Experiments find that B2O3 (B2O3(II), high-pressure form) has a unit cell of a = 4.613 Å, b = 7.803 Å, c = 4.129 Å.

Experiments find that Ag2Te (isometric high-temperature form, face-centered, above 149.5 C) has a unit cell of a = 6.572 Å.

Experiments find that Mg0.5Mn0.5Fe2O4 (Fd-3m, ceramic, spinel, quenched from 1400 C) has a unit cell of a = 8.455 Å.

Experiment gives Ba3ZnRu2O9 (P63/mmc, powder, 6H perovskite, 5 K) a unit cell of a = 5.755 Å, c = 14.133 Å.

Experiments find that Pb4Sb6S13 (robinsonite) has a unit cell of a = 16.56 Å, b = 17.69 Å, c = 3.982 Å.

Experiments find that La(Ni0.5Ir0.5)O3 (perovskite) has a unit cell of a = 7.9 Å.

Experiments find that Ag5Sr (P6/mmm, D2d) has a unit cell of a = 5.68 Å, c = 4.62 Å.

Experiment gives Fe2.1Zn0.9O4 (Fd-3m, powder, spinel, nominal composition, fine co-precipitated powder, averaged over hk0 planes) a unit cell of a = 8.447 Å.